| composition | melting point [°C], experimental |
|---|---|
| Pt2Al3 (congruent) | 1521 |